compound, source, reflectance [%]
"Cu9Fe9S16 (P-42m, at 640 nm, mooihoekite)", measured, 40
"Pd (Fm-3m, at 550 nm, fcc)", measured, 65
"AgAsS2 (C2/c, at 580 nm, smithite, R2, higher polarised reflectance)", measured, 35
"Ni (film, at 200 nm)", measured, 37
"FeS2 (pyrite, visible light, rounded comparison standard)", measured, 55
TlI (at 60000 nm), measured, 14
"In(OH)3 (dzhalindite, rounded value)", measured, 8
"InSb (at 413.3 nm, derived from ellipsometric optical constants, 300 K)", measured, 42
"NiSb (P63/mmc, at 589 nm, breithauptite, in the basal plane)", measured, 53
Ni (at 124 nm), measured, 17
"K (at 665 nm, computed from measured optical constants)", measured, 94
"Cu6SnWS8 (at 580 nm, kiddcreekite)", measured, 24